{"formula": "Cd(MnO4)2(H2O)6 (Pmn21)", "source": "measured", "density [g/cm³]": 2.49}
{"formula": "P4S5 (α, monoclinic, 298 K)", "source": "measured", "density [g/cm³]": 2.17}